Experimental results

compound	density (measured) [g/cm³]
(NH4)2SiF6 (β, 298 K)	2.152
PuP2O7 (cubic)	4.37
AgF2 (orthorhombic)	5.942
Sr(Sr0.5W0.5)O3 (perovskite, from unit-cell volume)	6.536
SiO2 (keatite (tetragonal), 293 K)	2.5
SrMg0.5Re0.5O3 (perovskite, from unit-cell volume)	6.488
Pb0.98La0.02Zr0.64675Ti0.34825O3 (ceramic, rhombohedral, theoretical density from X-ray cell)	7.976
SnI4(S8)2 (orthorhombic, X-ray density)	2.93
MnI2 (hexagonal)	5
Cu2(OH)AsO4 (P212121, olivenite)	4.54
BN (hexagonal)	2.24
LiHo(MoO4)2(H2O)2 (powder, 298 K)	4.1